Reported measurements

MnB2 (probably effective work function, type uncertain) was studied experimentally, and its work function equals 4.14 eV.